{"formula": "Ge (Fd-3m, diamond)", "source": "experimental", "vacancy formation energy [eV]": 2.8}
{"formula": "Cu (Fm-3m, fcc)", "source": "experimental", "vacancy formation energy [eV]": 1.28}
{"formula": "Cr", "source": "experimental", "vacancy formation energy [eV]": 2.27}
{"formula": "In", "source": "experimental", "vacancy formation energy [eV]": 0.59}
{"formula": "Ni (monovacancy, trapping model analysis)", "source": "experimental", "vacancy formation energy [eV]": 1.65}
{"formula": "Au (recommended monovacancy formation enthalpy)", "source": "experimental", "vacancy formation energy [eV]": 0.92}
{"formula": "Cu (monovacancy, trapping model analysis)", "source": "experimental", "vacancy formation energy [eV]": 1.26}
{"formula": "Ni (monovacancy formation enthalpy)", "source": "experimental", "vacancy formation energy [eV]": 1.6}
{"formula": "Pb (fcc)", "source": "experimental", "vacancy formation energy [eV]": 0.49}
{"formula": "Ti66.4Al33.6 (P63/mmc, DO19, effective value)", "source": "experimental", "vacancy formation energy [eV]": 1.55}
{"formula": "Ni (Fm-3m, fcc, for Ni)", "source": "experimental", "vacancy formation energy [eV]": 1.79}
{"formula": "Cu (monovacancy formation enthalpy, two-state trapping model fit)", "source": "experimental", "vacancy formation energy [eV]": 1.31}
{"formula": "Cu", "source": "experimental", "vacancy formation energy [eV]": 1.18}
{"formula": "Ag (rounded to one significant figure)", "source": "experimental", "vacancy formation energy [eV]": 1}
{"formula": "NiTi (austenite, vacancy type (Ni or Ti) not identified; near-equiatomic commercial sheet)", "source": "experimental", "vacancy formation energy [eV]": 0.77}
{"formula": "Au (fcc)", "source": "experimental", "vacancy formation energy [eV]": 1}
{"formula": "Si (approximate value, for Si)", "source": "experimental", "vacancy formation energy [eV]": 4}
{"formula": "W", "source": "experimental", "vacancy formation energy [eV]": 3.7}
{"formula": "Al (recommended monovacancy formation enthalpy)", "source": "experimental", "vacancy formation energy [eV]": 0.66}
{"formula": "Cu (fcc, for Cu)", "source": "experimental", "vacancy formation energy [eV]": 1.24}
{"formula": "Mg (hcp)", "source": "experimental", "vacancy formation energy [eV]": 0.81}
{"formula": "Cu (formation enthalpy, from trapping model Arrhenius plot, for Cu)", "source": "experimental", "vacancy formation energy [eV]": 1.29}
{"formula": "Cu (Fm-3m, fcc)", "source": "experimental", "vacancy formation energy [eV]": 1.18}
{"formula": "Cr (bcc)", "source": "experimental", "vacancy formation energy [eV]": 2}